{"formula": "Se (β, red monoclinic, 298 K)", "source": "experimental", "unit cell": "a = 12.76 Å, b = 8.06 Å, c = 9.27 Å"}
{"formula": "TbFeB4 (YCrB4 type)", "source": "experimental", "unit cell": "a = 5.9 Å, b = 11.41 Å, c = 3.42 Å"}
{"formula": "MgAl2.84Fe0.16O(OH)(SiO4)2 (yoderite, subcell; true supercell is a x 6b x 2c)", "source": "experimental", "unit cell": "a = 8.02 Å, b = 5.82 Å, c = 7.25 Å"}
{"formula": "Sr3Ga2As4 (200 K)", "source": "experimental", "unit cell": "a = 13.5 Å, b = 10.5 Å, c = 6.79 Å"}
{"formula": "NdBaSrCu3O6.9 (tetragonal, oxygen content approximate)", "source": "experimental", "unit cell": "c = 11.62 Å"}
{"formula": "FeV2O4 (Fd-3m, coulsonite)", "source": "experimental", "unit cell": "a = 8.45 Å"}
{"formula": "DyGdLuTbY (hcp)", "source": "experimental", "unit cell": "a = 3.64 Å, c = 5.73 Å"}
{"formula": "Na3.6K3.76Al8Si8O32(H2O)9.86 (amicite)", "source": "experimental", "unit cell": "a = 10.23 Å, b = 10.42 Å, c = 9.88 Å"}
{"formula": "YbMnO3 (P63cm, hexagonal, LuMnO3 type, cooled from 1100 °C, 298 K)", "source": "experimental", "unit cell": "a = 6.06 Å, c = 11.4 Å"}
{"formula": "CrAs (MnP type (B31))", "source": "experimental", "unit cell": "a = 6.21 Å, c = 3.48 Å"}
{"formula": "AlSb", "source": "experimental", "unit cell": "a = 6.13 Å"}
{"formula": "Pb0.5NbO3 (close to tetragonal tungsten bronze, 843 K)", "source": "experimental", "unit cell": "a = 12.46 Å, c = 3.91 Å"}
{"formula": "Te(OH)6((NH4)3P3O9)2 (R-3)", "source": "experimental", "unit cell": "a = 11.16 Å, c = 17.86 Å"}
{"formula": "KHCO3 (kalicinite)", "source": "experimental", "unit cell": "a = 15.17 Å, b = 5.63 Å, c = 3.71 Å"}
{"formula": "Na4BeAlSi4O12Cl (I-4, tugtupite)", "source": "experimental", "unit cell": "a = 8.58 Å, c = 8.82 Å"}
{"formula": "CaZn(AsO4)(OH) (austinite)", "source": "experimental", "unit cell": "a = 7.45 Å, b = 9.02 Å, c = 5.91 Å"}
{"formula": "MnN0.638 (η, face-centred tetragonal, composition from 14 wt% N)", "source": "experimental", "unit cell": "a = 4.21 Å, c = 4.13 Å"}
{"formula": "Cr3Si (Pm-3n, A15)", "source": "experimental", "unit cell": "a = 4.55 Å"}
{"formula": "InAlZnO4 (R-3m, (1,1)-type)", "source": "experimental", "unit cell": "a = 3.31 Å, c = 26.33 Å"}
{"formula": "LiAlSiO4 (low eucryptite, trigonal)", "source": "experimental", "unit cell": "a = 13.53 Å, c = 9.04 Å"}
{"formula": "NaHSi2O5(H2O) (grumantite)", "source": "experimental", "unit cell": "a = 15.98 Å, b = 18.25 Å, c = 7.17 Å"}
{"formula": "(Gd0.6667Ce0.3333)4(La0.6667Ba0.3333)4Cu6O18.2 (tetragonal)", "source": "experimental", "unit cell": "c = 28.34 Å"}
{"formula": "K", "source": "experimental", "unit cell": "a = 5.23 Å"}
{"formula": "(NH4)3FeF6 (J2_1 or related cubic structure)", "source": "experimental", "unit cell": "a = 9.12 Å"}
{"formula": "InSbSe3 (α, orthorhombic)", "source": "experimental", "unit cell": "a = 9.45 Å"}
{"formula": "Ce2O3 (hexagonal)", "source": "experimental", "unit cell": "a = 3.89 Å, c = 6.06 Å"}
{"formula": "BN (P63/mmc, hexagonal B12)", "source": "experimental", "unit cell": "a = 2.52 Å, c = 6.7 Å"}
{"formula": "Ni(NH3)6(SO3F)2 (J1_1 type)", "source": "experimental", "unit cell": "a = 11.48 Å"}
{"formula": "Cs0.35V3O7 (P63/m, hexagonal, sub-cell, a/3)", "source": "experimental", "unit cell": "a = 9.88 Å"}
{"formula": "Na1.84Ca0.20Fe1Mg2.38Al1.66Ti0.06Si7.92O22(OH)2 (glaucophane)", "source": "experimental", "unit cell": "a = 9.54 Å, b = 17.74 Å, c = 5.29 Å"}
{"formula": "FeAl2(PO4)2(OH)2 (scorzalite)", "source": "experimental", "unit cell": "a = 7.15 Å, b = 7.31 Å, c = 7.25 Å"}
{"formula": "DyFe4P12 (Im-3, filled skutterudite)", "source": "experimental", "unit cell": "a = 7.79 Å"}